- KI: breakdown field (experimental) 0.6 MV/cm
- (Ta2O5)0.92(TiO2)0.08 (film, β-Ta2O5 type, orthorhombic, approximate, on Si with thin interfacial oxide): breakdown field (experimental) 3 MV/cm
- ZrO2 (film, approximate, solution-processed, photonic cured, 32-50 nm thick): breakdown field (experimental) 2.3 MV/cm
- SiO2 (amorphous, film, mean, 20 nm plasma-grown oxide on c-Si, after 400 C post-metallization anneal): breakdown field (experimental) 5.3 MV/cm
- GaAs (1e+17 carriers per cm³, n-type, donor density about 1e17 cm-3): breakdown field (experimental) 0.65 MV/cm
- KBr (optical-frequency field of CO2 laser, not d.c.): breakdown field (experimental) 0.94 MV/cm
- SiC (P63mc, film, 1e+16 carriers per cm³, 4H, n-type epilayer, Au Schottky diode without edge termination, lowered by field crowding at contact edge): breakdown field (experimental) 1.6 MV/cm
- Al2O3 (film, anodic oxidation): breakdown field (experimental) 4 MV/cm